composition & method & static permittivity \\
\hline
NaNO2 (mm2, clamped, X2 as polar axis, along X1) & experiment & 5 \\
HfO2 (film, ALD film) & experiment & 19 \\
CoNb2O6 (ceramic, at microwave frequency) & experiment & 20 \\
Ba3Ni0.35Zn0.65Nb2O9 (ceramic, microwave) & experiment & 35 \\